CuBrBa2Ta3O10 (P4/mmm) | measured | magnetic order antiferromagnetic
Co0.3333TiS2 | measured | magnetic order ferromagnetic
DyPt2Al3 (polycrystal, YPt2Al3 type) | measured | magnetic order ferromagnetic
Co (film, sputtered 360 A film on Cu/Ti/Si) | measured | magnetic order ferromagnetic
Fe9S10 (hexagonal pyrrhotite, below lambda transition near 200 C) | measured | magnetic order antiferromagnetic
Fe3GeC0.45 (face-centered cubic T3BCx carbide) | measured | magnetic order ferromagnetic
Ir3Cr (atomically ordered) | measured | magnetic order ferromagnetic
Mn1.56Zn0.96Sn0.48O4 (I41/amd, hausmannite type) | measured | magnetic order ferrimagnetic
ScMn6Sn6 | measured | magnetic order antiferromagnetic
MnO2 (β, bulk) | measured | magnetic order antiferromagnetic
CeAs (type I or IA) | measured | magnetic order antiferromagnetic
Cr (spin-density wave) | measured | magnetic order antiferromagnetic
Y2Co14B | measured | magnetic order ferromagnetic
Ni1.5Cr(CN)6 (Prussian blue type, fcc, hydrated) | measured | magnetic order ferromagnetic
URu2Si2 (CeCu2Si2 type, very small moment, with hidden order) | measured | magnetic order antiferromagnetic
CoPt3 (fcc, atomically disordered) | measured | magnetic order ferromagnetic
HoRu2Al10 (Cmcm, YbFe2Al10 type) | measured | magnetic order antiferromagnetic
Ca3Fe2Si3O12 (andradite) | measured | magnetic order antiferromagnetic
HoMn2H2 (C14-derived) | measured | magnetic order antiferromagnetic
Er0.187Ho0.813Rh4B4 (reentrant superconductor, zero field) | measured | magnetic order ferromagnetic
CoRb3Cl5 | measured | magnetic order antiferromagnetic
UNi2Al3 (hexagonal, incommensurate spin-density wave) | measured | magnetic order antiferromagnetic
Pr6Fe13Sn (I4/mcm, ferromagnetic blocks coupled antiparallel, easy axis perpendicular to c) | measured | magnetic order antiferromagnetic
Mn3Ga (hexagonal, non-collinear triangular) | measured | magnetic order antiferromagnetic
Fe2O3 (maghemite, γ, defect spinel) | measured | magnetic order ferrimagnetic
Tb | measured | magnetic order ferromagnetic
FeS | measured | magnetic order antiferromagnetic
Co86.5P13.5 (amorphous) | measured | magnetic order ferromagnetic
Co2(OH)3(NO3) (metamagnet, ferromagnetic layers coupled antiferromagnetically) | measured | magnetic order antiferromagnetic
La1.28Sr1.72Mn2O7 (bulk) | measured | magnetic order ferromagnetic
Gd3S4 (metallic, composition approximate) | measured | magnetic order ferromagnetic
Fe2O3 (R-3c, α (hematite, corundum type), below 260 K) | measured | magnetic order antiferromagnetic